Measured properties

Co(NH3)6(SO4)Br (Fm-3m, K2PtCl6 type) by measurement -> unit cell a = 10.51 Å
Ca2ZnGe2O7 (low-temperature polymorph, melilite stacking variant, average structure of incommensurate phase) by measurement -> unit cell a = 8.02 Å, b = 7.995 Å, c = 15.506 Å
RbTa3O8 (9-L hexagonal) by measurement -> unit cell a = 7.508 Å, c = 36.41 Å
Cu3SbSe4 (F-43m, disordered zincblende, high-temperature phase) by measurement -> unit cell a = 5.6 Å
Na12Ca3Ce0.67(Si4O12)(PO4)4 (phosinaite) by measurement -> unit cell a = 7.234 Å, b = 14.67 Å, c = 12.231 Å
Nd3Al3Si3O12N2 (hexagonal) by measurement -> unit cell a = 7.987 Å, c = 4.874 Å
Hg2Cl2 (calomel, face-centred tetragonal cell) by measurement -> unit cell a = 6.3 Å, c = 10.88 Å
Zr0.9Rh0.1 (β-Zr, quenched from 1000 C) by measurement -> unit cell a = 3.5 Å
Ag2In6SnS12 (polycrystal, cubic) by measurement -> unit cell a = 10.76 Å
KFe(MoO4)2 (P-3c1) by measurement -> unit cell a = 5.66 Å, c = 14.24 Å
Nb0.6Tc0.4 (Im-3m, bcc) by measurement -> unit cell a = 3.192 Å
SmB6O9(OH)3 (R3c) by measurement -> unit cell a = 8.434 Å, c = 20.8 Å
Cs2MoO4 (ceramic, orthorhombic, 298 K) by measurement -> unit cell a = 6.563 Å, b = 11.618 Å, c = 8.514 Å
Ba2Ca2Cu3O8 (I4/mmm) by measurement -> unit cell a = 3.85 Å, c = 28.3 Å
(OH)2Ca2Mg5(Si4O11)2 (tremolite) by measurement -> unit cell a = 9.78 Å, c = 5.26 Å
MoS2 (molybdenite, hexagonal) by measurement -> unit cell a = 3.16 Å, c = 12.295 Å
CoF2 (P42/mnm, rutile) by measurement -> unit cell a = 4.695 Å, c = 3.179 Å
ZnSeO3 by measurement -> unit cell a = 6.233 Å, b = 7.2 Å, c = 11.987 Å
K2OsO2Cl4 (I4/mmm, tetragonal) by measurement -> unit cell a = 6.991 Å, c = 8.752 Å
Cu2FeGeS4 (tetragonal) by measurement -> unit cell c = 10.523 Å
KPrSiS4 (monoclinic) by measurement -> unit cell a = 6.494 Å, b = 6.599 Å, c = 8.658 Å
Ce0.5Y0.5PdAl (P-62m, ZrNiAl type, phase 1 (smaller c/a) of two coexisting isostructural phases, 300 K) by measurement -> unit cell a = 7.209 Å, c = 4.068 Å
Al2O3 (delta, tetragonal) by measurement -> unit cell a = 7.967 Å, c = 23.47 Å
VAl3 (tetragonal) by measurement -> unit cell a = 5.345 Å, c = 8.322 Å
SrS (cubic) by measurement -> unit cell a = 6.02 Å
Gd(OH)2Cl (1s monoclinic) by measurement -> unit cell c = 6.704 Å
Ba(Pb0.8Tl0.2)3 (powder, hP56) by measurement -> unit cell a = 7.342 Å, c = 39.45 Å
Tl5Te3 (tetragonal) by measurement -> unit cell a = 8.92 Å, c = 12.61 Å
Mg2Cu (Cb) by measurement -> unit cell a = 5.27 Å, b = 9.05 Å, c = 18.21 Å
K2LiCoF6 (Fm-3m, cubic elpasolite) by measurement -> unit cell a = 7.995 Å
URhAl (P-62m, ZrNiAl type) by measurement -> unit cell a = 6.965 Å, c = 4.019 Å
MgSO4(H2O)7 (epsomite) by measurement -> unit cell a = 11.869 Å, b = 11.984 Å, c = 6.847 Å